Values from experiment

composition & method & activation energy of ionic conduction [eV] \\
\hline
NaCl (intrinsic, high-temperature range, 833 to 1073 K) & experiment & 1.7666 \\
(ZrO2)0.88(CaO)0.12 (ceramic, cubic stabilised zirconia, for O) & experiment & 1.1 \\
Ce0.87Sm0.13O1.935 (Fm-3m, ceramic, fluorite, for O) & experiment & 0.88 \\
KCl (intrinsic, cation vacancies, for K) & experiment & 1.66 \\
RbBr (from fit of sigma) & experiment & 2.03 \\
Li6La3NbZrO12 (ceramic, cubic garnet, total (bulk + grain boundary) conductivity, from sigma*T Arrhenius plot, approximate value common to the series, porous ceramic, for Li, 293 to 373 K) & experiment & 0.43 \\
Ca0.15Zr0.85O1.85 (cubic, for O, 973 to 1998 K) & experiment & 1.26 \\
Na2Si2O5 (polycrystal, effective activation energy, for Na) & experiment & 1.4 \\